Laboratory data

## CuInSe2 (film, Cu-poor polycrystalline CuInSe2, chemical-bath CdS, S/Se intermixed interface, with CdS)
Measured results
size of the conduction band offset: 0 eV

## Si3N4 (amorphous, film, approximate, polycrystalline Si gate, with Si, Si3N4's edge is higher)
Measured results
size of the conduction band offset: 2.1 eV

## Al0.48In0.52As (with Ga0.47In0.53As)
Measured results
size of the conduction band offset: 0.55 eV

## HfO2 (film, 120 C ALD film on H-terminated diamond, with C)
Measured results
size of the conduction band offset: 2.7 eV

## Si3N4 (amorphous, film, with SiO2, SiO2's edge is higher)
Measured results
size of the conduction band offset: 1.1 eV

## Sm2O3 (film, with Si, Sm2O3's edge is higher)
Measured results
size of the conduction band offset: 1.6 eV

## Al2O3 (film, with InGaZnO4, Al2O3's edge is higher)
Measured results
size of the conduction band offset: 2.4 eV

## Al0.74Ga1.26O3 (film, (100) face, PLD film on (100) β-Ga2O3, with Ga2O3)
Measured results
size of the conduction band offset: 0.52 eV